Measured properties

As measured, Ni3Si (293 K) is found to have a thermal conductivity of 18.2 W/(m K).
As measured, SiC (beta, CVD material, 298 K) is found to have a thermal conductivity of 250 W/(m K).
As measured, SnO2 (along [001], 298 K) is found to have a thermal conductivity of 51.4 W/(m K).
Mg (P63/mmc, at the melting point) was studied experimentally, and its thermal conductivity equals 145 W/(m K).
As measured, Cd (P63/mmc, close-packed hexagonal, 500 K) is found to have a thermal conductivity of 92 W/(m K).
CrSi2 (bulk sample, 300 K) was studied experimentally, and its thermal conductivity equals 10.2 W/(m K).
Co0.93Ni0.07SbS (lattice part, 298 K) was studied experimentally, and its thermal conductivity equals 7.3 W/(m K).
As measured, Al2O3 (ceramic, commercial alumina ceramic) is found to have a thermal conductivity of 18.8 W/(m K).